{"formula": "Gd (polycrystal, 200 K)", "source": "measured", "saturation magnetostriction [10⁻⁶]": -7}
{"formula": "NiFe2O4 (spinel, parallel to applied field)", "source": "measured", "saturation magnetostriction [10⁻⁶]": -30}
{"formula": "Fe0.512Ni0.488 (polycrystal, 293 K)", "source": "measured", "saturation magnetostriction [10⁻⁶]": 24.3}
{"formula": "Fe80P16B3C1 (amorphous, melt-quenched ribbon, 298 K)", "source": "measured", "saturation magnetostriction [10⁻⁶]": 35.8}
{"formula": "MnFe2O4 (Fd-3m, spinel, along [111], 298 K)", "source": "measured", "saturation magnetostriction [10⁻⁶]": 6.5}
{"formula": "GdFe2", "source": "measured", "saturation magnetostriction [10⁻⁶]": 39}
{"formula": "MnFe2O4 (spinel, along [100])", "source": "measured", "saturation magnetostriction [10⁻⁶]": -31}
{"formula": "Fe0.229Ni0.771 (slowly cooled, ordered, along [100], 298 K)", "source": "measured", "saturation magnetostriction [10⁻⁶]": 13}
{"formula": "MnFe2O4 (spinel, along [111])", "source": "measured", "saturation magnetostriction [10⁻⁶]": 6.5}
{"formula": "Fe (polycrystal)", "source": "measured", "saturation magnetostriction [10⁻⁶]": -4.5}
{"formula": "Tb3Fe5O12 (along [100], 298 K)", "source": "measured", "saturation magnetostriction [10⁻⁶]": -3}
{"formula": "Ni (fcc, along [100], 298 K)", "source": "measured", "saturation magnetostriction [10⁻⁶]": -66}